Laboratory data

Task: give the experimental result for CoSb0.98 (298 K).
Answer: formation enthalpy -10 kcal/mol

Task: give the experimental result for Na3PO4(H2O2)4(H2O)2 (298 K).
Answer: formation enthalpy -815.08 kcal/mol

Q: What formation enthalpy has been measured for MgSiO3 (298.15 K)?
A: -369.89 kcal/mol.

Task: give the experimental result for N2H5ClO4 (solid, 298 K).
Answer: formation enthalpy -42.2 kcal/mol

Q: What formation enthalpy has been measured for Fe4N (298 K)?
A: -3 kcal/mol.

Task: give the experimental result for TiH1.718 (298.15 K).
Answer: formation enthalpy -28 kcal/mol

Q: What formation enthalpy has been measured for P4S3 (298 K)?
A: -53.5 kcal/mol.

Task: give the experimental result for CoF2 (298 K).
Answer: formation enthalpy -157 kcal/mol

Q: What formation enthalpy has been measured for H3PO4?
A: -305.8 kcal/mol.

Task: give the experimental result for WSi2 (C11 tetragonal).
Answer: formation enthalpy -22 kcal/mol

Q: What formation enthalpy has been measured for CoAl (298 K)?
A: -26 kcal/mol.

Task: give the experimental result for Li2O.
Answer: formation enthalpy -140 kcal/mol

Q: What formation enthalpy has been measured for SiC (cubic, 298 K)?
A: -15 kcal/mol.

Task: give the experimental result for (NH4)2Mn(SO4)2(H2O)6 (298 K).
Answer: formation enthalpy -968 kcal/mol

Q: What formation enthalpy has been measured for Sb2O3 (291 K)?
A: -165.4 kcal/mol.

Q: What formation enthalpy has been measured for Sb2O3 (II, octahedral, 298 K)?
A: -166.6 kcal/mol.

Q: What formation enthalpy has been measured for FeP (298 K)?
A: -30 kcal/mol.

Q: What formation enthalpy has been measured for Al(OH)3 (298.15 K)?
A: -304 kcal/mol.

Task: give the experimental result for PbS.
Answer: formation enthalpy -22.35 kcal/mol

Task: give the experimental result for WOBr4.
Answer: formation enthalpy -139.2 kcal/mol

Q: What formation enthalpy has been measured for Hg(CNS)2?
A: 52 kcal/mol.

Task: give the experimental result for ThBr4(H2O)10 (298.15 K).
Answer: formation enthalpy -975.1 kcal/mol

Task: give the experimental result for RbF (Fm-3m, NaCl type, 298 K).
Answer: formation enthalpy -133.2 kcal/mol

Q: What formation enthalpy has been measured for NaO2 (298.16 K)?
A: -61.9 kcal/mol.

Q: What formation enthalpy has been measured for Na2S2O4 (298 K)?
A: -294.5 kcal/mol.

Task: give the experimental result for K2Se(H2O)14 (298 K).
Answer: formation enthalpy -1066 kcal/mol

Q: What formation enthalpy has been measured for CoSO4 (298 K)?
A: -205.5 kcal/mol.

Q: What formation enthalpy has been measured for MgO2 (298 K)?
A: -148.9 kcal/mol.

Q: What formation enthalpy has been measured for CaI2(H2O)8 (298 K)?
A: -700.2 kcal/mol.

Task: give the experimental result for Nb2N (β, hexagonal, L'3 type, 298 K).
Answer: formation enthalpy -61.1 kcal/mol

Task: give the experimental result for SmF3(H2O)0.5 (298 K).
Answer: formation enthalpy -436.2 kcal/mol

Task: give the experimental result for SiO2 (P42/mnm, rutile, 298 K).
Answer: formation enthalpy -206 kcal/mol